Values from experiment

According to lab measurements, Pr0.97Mn1.03O3.03 (powder, 298 K) has a unit cell of a = 5.45 Å, b = 5.77 Å, c = 7.59 Å. According to lab measurements, Po (R-3m, β (A10)) has a unit cell of a = 5.09 Å, c = 4.93 Å. According to lab measurements, CrRh2Se4 (Cr3S4 type, 298 K) has a unit cell of c = 11.25 Å. In the laboratory, Ba(La0.67W0.33)O3 (Fm-3m, (NH4)3FeF6 structure, ordered perovskite) shows a unit cell of a = 8.58 Å. According to lab measurements, Cd4SiSe6 (monoclinic) has a unit cell of a = 12.85 Å, b = 7.36 Å, c = 12.83 Å. In the laboratory, Ca3Co3.9In0.1O9 (ceramic, misfit-layered, b2 of two misfit sublattices, nominal composition) shows a unit cell of b = 2.81 Å. In the laboratory, Sr (P63/mmc, hcp, 573 K) shows a unit cell of a = 4.32 Å, c = 7.06 Å. According to lab measurements, Ba3Zn2Fe40O65 (P63/mmc) has a unit cell of c = 79.36 Å. In the laboratory, MnSe (rock salt) shows a unit cell of a = 5.46 Å. According to lab measurements, Cd10(PO4)6F2 (apatite) has a unit cell of a = 9.32 Å. According to lab measurements, S (powder, phase III of Geller (pressure-induced, quenched), quenched from high pressure; tentative monoclinic indexing, 298 K) has a unit cell of a = 6.3 Å, b = 7.24 Å, c = 5.67 Å. In the laboratory, Ta (Im-3m, bcc) shows a unit cell of a = 3.31 Å. According to lab measurements, UFe2Al10 (YbFe2Al10 type) has a unit cell of a = 8.92 Å, b = 10.2 Å, c = 9.01 Å. In the laboratory, BaSnO3 (Pm-3m, perovskite) shows a unit cell of a = 4.1 Å. In the laboratory, Cd3Nd (probably Fe3Al type (D0_3), originally reported as B32 structure) shows a unit cell of a = 7.18 Å. In the laboratory, Dy2(SO4)3(H2O)8 shows a unit cell of a = 18.23 Å, b = 6.72 Å, c = 13.49 Å.